- NbC0.91 (calorimetric): Debye temperature (experimental) 555 K
- K (effective value at T near half the Debye temperature, calorimetric): Debye temperature (experimental) 100 K
- Nb (Im-3m, bcc, calorimetric): Debye temperature (experimental) 277 K
- Ba8Ga16Ge30 (from framework atomic displacement parameters, diffraction): Debye temperature (experimental) 312 K
- Cr (Im-3m, bcc, 298 K): Debye temperature (experimental) 485 K
- KF: Debye temperature (experimental) 316 K
- Fe (from averaged sound velocities, elastic): Debye temperature (experimental) 472 K
- CsCl (Pm-3m, CsCl structure, near 0 K, calorimetric, 0 K): Debye temperature (experimental) 174 K